Values from experiment

| formula | density [g/cm³], measured |
|---|---|
| ZnAl2O4 (gahnite) | 4.6083 |
| S (orthorhombic) | 2 |
| Fe0.65Ni0.35 (293 K) | 8.1 |
| Ti5Si3 (P63/mcm, hexagonal) | 4.3 |